AlSb (polycrystal, 298 K) was studied experimentally, and its Young's modulus equals 83 GPa.
As measured, Mo (bcc) is found to have a Young's modulus of 324 GPa.
Be (fiber, tensile) was studied experimentally, and its Young's modulus equals 300 GPa.
As measured, Ag0.43Pb18Sb1.2Te20 (polycrystal, hot pressed) is found to have a Young's modulus of 58 GPa.